Values from experiment

Mn(UO2)2(PO4)2(H2O)8 (powder, lehnerite, monoclinic) by measurement -> monoclinic angle β 90.18 °
BaGa2Si2O8 (feldspar (celsian-like)) by measurement -> monoclinic angle β 115 °
Ho(OH)WO4 (monoclinic P21/c) by measurement -> monoclinic angle β 114.74 °
PtI2 (β) by measurement -> monoclinic angle β 102.76 °